UIrGa has a band gap of 0 eV. It is a metal.

URuSn is a metal (E_g = 0 eV).